- Mg (standard enthalpy of atomisation, not 0 K energy): cohesive energy (measured) 146.4 kJ/mol
- Cu (heat of sublimation): cohesive energy (measured) 336 kJ/mol
- La (sublimation enthalpy to atoms): cohesive energy (measured) 431 kJ/mol
- Ge (sublimation enthalpy to atoms at 298 K, 298 K): cohesive energy (measured) 374.5 kJ/mol
- Ar (solid, latent heat of sublimation at triple point, 83.81 K): cohesive energy (measured) 7.779 kJ/mol
- Bi (trigonal, standard enthalpy of atomisation): cohesive energy (measured) 198.7 kJ/mol
- Zn (enthalpy of atomisation): cohesive energy (measured) 130 kJ/mol
- As (grey, trigonal, atomisation enthalpy at 298 K, 298 K): cohesive energy (measured) 288.7 kJ/mol
- Hf (hcp, standard enthalpy of atomisation, 298 K): cohesive energy (measured) 619.2 kJ/mol
- Se (enthalpy of atomisation at 298 K, not 0 K, 298 K): cohesive energy (measured) 227.2 kJ/mol
- Hf (standard enthalpy of atomisation at 298.15 K, 298 K): cohesive energy (measured) 619.2 kJ/mol
- Mg (sublimation enthalpy to atoms at 298 K, 298 K): cohesive energy (measured) 146.4 kJ/mol
- K (atomisation enthalpy at 298 K, from standard state, 298 K): cohesive energy (measured) 89.1 kJ/mol
- Al: cohesive energy (measured) 334 kJ/mol
- Al (sublimation enthalpy at 298 K, 298 K): cohesive energy (measured) 330 kJ/mol
- As (enthalpy of atomisation at 298 K, from standard state, 298 K): cohesive energy (measured) 302.5 kJ/mol
- CaO (standard enthalpy of atomization): cohesive energy (measured) 1062 kJ/mol
- Hf (enthalpy of atomisation at 298 K, 298 K): cohesive energy (measured) 618.4 kJ/mol
- Os (hcp, standard enthalpy of atomisation, 298 K): cohesive energy (measured) 790.8 kJ/mol
- Tl (standard enthalpy of atomisation at 298 K, 298 K): cohesive energy (measured) 182 kJ/mol
- S (standard sublimation enthalpy, 298 K): cohesive energy (measured) 277.2 kJ/mol
- C (diamond, atomization enthalpy at 298 K, 298 K): cohesive energy (measured) 713.1 kJ/mol
- Li (enthalpy of atomisation at 298 K, not 0 K, 298 K): cohesive energy (measured) 161.5 kJ/mol
- Tc (atomization enthalpy at 298 K, 298 K): cohesive energy (measured) 678 kJ/mol